Task: give the experimental result for Si3N4 (β).
Answer: Vickers hardness 16 GPa

Task: give the experimental result for Cr2AlC (film, cold-sprayed coating).
Answer: Vickers hardness 5.7 GPa

Q: What Vickers hardness has been measured for CuI (10 g load)?
A: 0.19 GPa.

Task: give the experimental result for VB2 (hexagonal).
Answer: Vickers hardness 22 GPa

Q: What Vickers hardness has been measured for Si3N4 (ceramic, 1 kg load, sintered with alumina and yttria, high glass-phase content, 298 K)?
A: 15 GPa.

Task: give the experimental result for AlP (F-43m, zincblende).
Answer: Vickers hardness 9.4 GPa

Task: give the experimental result for WC (298 K).
Answer: Vickers hardness 21 GPa